| composition | refractive index, measured |
|---|---|
| K2S2O8 (triclinic, 293 K) | 1.461 |
| BaF2 (at 2000 nm) | 1.46 |
| CaF2 (Fm-3m, at 9000 nm, fluorite, 300 K) | 1.3268 |
| RbMnF3 | 1.483 |